Values from experiment

[lab-measured] Dy3Al5O12 (garnet): density = 6.2 g/cm³